## Zr2SnC (MAX phase)
Experimental results
unit cell: a = 3.35 Å, c = 14.57 Å

## V2FeO4 (cubic)
Experimental results
unit cell: a = 8.485 Å

## CuGa5S4Se4 (F-43m, film, sphalerite, cubic sphalerite subcell, spray pyrolysis)
Experimental results
unit cell: a = 5.58 Å

## AlO(OH) (boehmite)
Experimental results
unit cell: a = 2.86 Å, b = 12.227 Å

## GaPO4 (orthorhombic (pseudotetragonal), metastable modification)
Experimental results
unit cell: c = 6.87 Å

## CrP (B31, axes in Pbnm order)
Experimental results
unit cell: a = 6.017 Å, b = 5.367 Å, c = 3.122 Å

## CuGaS0.5Se1.5 (chalcopyrite)
Experimental results
unit cell: a = 5.511 Å, c = 10.882 Å

## ErMnO3 (P63cm, hexagonal)
Experimental results
unit cell: a = 6.112 Å, c = 11.4 Å

## Mn1.56Zn0.96Sn0.48O4 (I41/amd, hausmannite type, face-centred tetragonal cell, a' = a*sqrt2; quenched from 1100 C)
Experimental results
unit cell: a = 8.4 Å

## Nb1.2S2 (hR3.2, approximate composition, hexagonal cell)
Experimental results
unit cell: a = 3.33 Å, c = 17.8 Å

## EuGa4 (I4/mmm, BaAl4 type)
Experimental results
unit cell: a = 4.42 Å, c = 10.75 Å

## NaYTiO4 (tetragonal)
Experimental results
unit cell: a = 3.77 Å, c = 12.2 Å

## SiO2 (low-tridymite, monoclinic)
Experimental results
unit cell: a = 18.54 Å, b = 5.01 Å, c = 25.79 Å

## GdMn4Al8 (I4/mmm, CeMn4Al8 type)
Experimental results
unit cell: a = 8.887 Å, c = 5.119 Å

## NaClO4 (NaCl type (radical centres), high-temperature form, above 308 C)
Experimental results
unit cell: a = 7.08 Å

## MgHo (cubic)
Experimental results
unit cell: a = 3.758 Å

## NaCl(H2O)2 (hydrohalite)
Experimental results
unit cell: a = 6.331 Å, b = 10.118 Å, c = 6.503 Å

## Cu2HgSiSe4 (wurtz-stannite, 300 K)
Experimental results
unit cell: a = 7.962 Å, b = 6.823 Å, c = 6.569 Å

## PtTe2 (P-3m1, CdI2 type)
Experimental results
unit cell: a = 4.01 Å, c = 5.201 Å

## MoN0.45 (film, cubic, on fused silica, grown at 60 mTorr)
Experimental results
unit cell: a = 4.19 Å

## CoF2 (P42/mnm, rutile)
Experimental results
unit cell: a = 4.69 Å, c = 3.19 Å

## TmGaZn7O10 (R-3m, (1,7)-type)
Experimental results
unit cell: a = 3.3 Å, c = 72.11 Å

## EuTi2O4 (powder, K2NiF4 type, orthorhombically distorted)
Experimental results
unit cell: a = 3.95 Å, b = 3.97 Å, c = 12.75 Å

## Mn3Zn0.99N (Pm-3m, polycrystal, antiperovskite, 295 K)
Experimental results
unit cell: a = 3.901 Å

## HgAl2S4 (tetragonal, chalcopyrite type)
Experimental results
unit cell: c = 10.24 Å

## VOCl (300 K)
Experimental results
unit cell: a = 3.773 Å, b = 7.926 Å, c = 3.299 Å

## LaRh4Sb8Sn4 (Im-3, filled skutterudite)
Experimental results
unit cell: a = 9.276 Å

## MnS2 (Pa-3, pyrite type)
Experimental results
unit cell: a = 6.092 Å

## YbGaZnO4 (R-3m, (1,1)-type)
Experimental results
unit cell: a = 3.415 Å

## LiFePO4F (triclinic)
Experimental results
unit cell: b = 5.304 Å

## Cs (Im-3m, bcc, 173 K)
Experimental results
unit cell: a = 6.08 Å

## Ca2MgSi2O7 (akermanite (melilite type))
Experimental results
unit cell: a = 7.843 Å, c = 5.01 Å